formula & method & formation enthalpy [kJ/mol] \\
\hline
Fe3Al2Si3O12 (almandine, 298 K) & experiment & -5267 \\
TaN (298 K) & experiment & -243.3 \\
H3PO4 (298 K) & experiment & -1288 \\
NaAlSi3O8 (albite, 298 K) & experiment & -3921.6 \\
Ti2O3 (α, 298 K) & experiment & -1520.8 \\
CdO (Fm-3m, monteponite, 298 K) & experiment & -258.35 \\
Cs3PO4 (298 K) & experiment & -1909 \\
SrBr2 (298 K) & experiment & -717.6 \\
(NH4)2SnCl6 (298 K) & experiment & -1237 \\
KBH4 (298 K) & experiment & -243 \\
Pd(OH)2 (amorphous) & experiment & -386 \\
FeO(OH) (298 K) & experiment & -545.59 \\
KF(H2O)2 & experiment & -1163 \\
CaCrO4 (I41/amd, 298.15 K) & experiment & -1379 \\
SrZrO3 (298 K) & experiment & -1778.2 \\
Cr7C3 (298 K) & experiment & -161 \\
ReSi (298 K) & experiment & -52.9 \\
CeO2 (298 K) & experiment & -1084 \\
CaSiO3 (α-wollastonite, 298 K) & experiment & -1580.1 \\
SnI4 (cubic, 298 K) & experiment & -206.3 \\
KCl (298 K) & experiment & -435 \\
CdTe (F-43m, 298.15 K) & experiment & -101.8 \\
Na2Al2Si2O8(H2O)2 (298 K) & experiment & -4762.6 \\
SiO2 (P41212, α-cristobalite, 298 K) & experiment & -909.5 \\
FeCl3 (layer structure) & experiment & -399 \\
Hg(SCN)2 (298.15 K) & experiment & 200.8 \\
AuBr (298 K) & experiment & -14.2 \\
AgI (298 K) & experiment & -62.3 \\
CaF2 (298 K) & experiment & -1221 \\
NH4Br (solid, 298 K) & experiment & -270 \\
CaAl2O4 (298 K) & experiment & -2323 \\
Na2O2 (298 K) & experiment & -513.2 \\